- Sb2S3 (orthorhombic, 298 K): density (measured) 4640 kg/m³